Measured properties

## Al (Fm-3m, fcc, elastic)
Measured results
Debye temperature: 403 K

## U (orthorhombic (α), elastic, 298 K)
Measured results
Debye temperature: 244 K